Reported measurements

Gd (for Gd) | lab-measured | effective paramagnetic moment 7.97 μB
UOTe (P4/nmm, PbFCl type, Curie-Weiss fit up to 400 K, for U) | lab-measured | effective paramagnetic moment 3.26 μB
UGeSe (I4/mmm, powder, UGeTe type, susceptibility deviates from Curie-Weiss law, for U) | lab-measured | effective paramagnetic moment 3.03 μB
MnCl2 (for Mn, 2 to 800 K) | lab-measured | effective paramagnetic moment 5.78 μB
ReCl4 (amorphous, per Re atom, independent of temperature, for Re) | lab-measured | effective paramagnetic moment 1 μB
Pr6O11 (for Pr) | lab-measured | effective paramagnetic moment 2.78 μB
CeAl3 (for Ce) | lab-measured | effective paramagnetic moment 2.63 μB
Gd (Curie-Weiss fit above 400 K, for Gd) | lab-measured | effective paramagnetic moment 7.98 μB